compound	unit cell (experimental)
SrLaAlO4 (I4/mmm, K2MgF4 type)	a = 3.75 Å
NiAl2O4	a = 8.03 Å
SnClI (PbCl2 type)	a = 8.45 Å, b = 10.07 Å, c = 4.87 Å
Li2GeO3 (orthorhombic)	b = 9.62 Å, c = 4.82 Å
Rb2ZnCl4 (phase II, incommensurate orthorhombic, basic cell, between 192 and 303 K)	a = 9.22 Å, b = 7.25 Å, c = 12.65 Å
CdS	a = 5.83 Å
PbCO3 (cerussite, Pmcn setting)	a = 5.14 Å, b = 8.45 Å, c = 6.1 Å
Mn3O4 (tetragonally distorted spinel, pseudo-cubic spinel cell, 293 K)	a = 8.14 Å, c = 9.42 Å
K3NaAl4Si4O16 (P63, tetrakalsilite)	a = 20.51 Å, c = 8.55 Å
LiFePO4 (powder, triphylite, uncharged battery cathode)	a = 6.02 Å, b = 10.39 Å, c = 4.72 Å
ZrB2 (P6/mmm, C32)	a = 3.17 Å
Li0.9Mo6O17	a = 9.5 Å, b = 5.52 Å, c = 12.76 Å
Yb0.33TaO3 (monoclinic perovskite, monoclinic angle is gamma)	a = 3.79 Å, b = 3.8 Å, c = 7.7 Å
Pb2Mn1.2Fe0.8Si2O9 (kentrolite)	a = 7 Å, b = 11.05 Å, c = 10 Å
La0.67Ba0.22Sr0.11Mn0.8Fe0.2O3 (powder, orthorhombic perovskite, 298 K)	a = 5.48 Å, b = 7.81 Å, c = 5.53 Å
Ce(SO4)2 (orthorhombic)	a = 9.32 Å, b = 8.89 Å, c = 13.39 Å
Zr1.5Nb1.5Fe (hexagonal, approximate composition from EDX)	a = 5.4 Å, c = 8.8 Å
EuC2 (Fm-3m, β, cubic KCN type, high-temperature phase)	a = 5.96 Å
YBa2Cu3O6.72 (orthorhombic, as grown under 1 atm O2)	a = 3.82 Å, b = 3.89 Å, c = 11.66 Å
Mg2TiO4 (Fd-3m, polycrystal, spinel, quenched from 1200 C)	a = 8.44 Å
HfSiS (tetragonal)	a = 3.52 Å, c = 8 Å
CsRhPdF6 (cubic)	a = 10.65 Å
Al2Si2O5(OH)4 (kaolinite, monoclinic cell, nonrigorous c repeat, in mixture with sericite)	b = 8.9 Å
Lu (P63/mmc, α, hcp)	a = 3.5 Å, c = 5.55 Å
CeO2 (face-centered cubic)	a = 5.41 Å
AgNO3 (orthorhombic)	a = 6.99 Å, b = 7.33 Å, c = 10.11 Å
La1.91Sr0.09CuO4 (tetragonal, Sr content estimated from c/a ratio)	a = 3.77 Å, c = 13.19 Å
Zr3P (P42/n, powder, Ti3P type)	a = 10.8 Å, c = 5.36 Å
CdCuSb (F-43m, MgAgAs type)	a = 6.26 Å
Te (hexagonal lattice, trigonal symmetry)	a = 4.46 Å, c = 5.93 Å
Ba(Sn0.53Pb0.47)3 (P63/mmc, BaSn2.57Bi0.43 type)	a = 7.27 Å, c = 22.36 Å
AlKP2O7 (FeNaP2O7 (I) type)	a = 7.31 Å, b = 9.66 Å, c = 8.03 Å